Ga3Zr5 has a forbidden gap of 0 eV. It is a metal.

Mn2Ga is a metal ($E_g$ = 0 eV).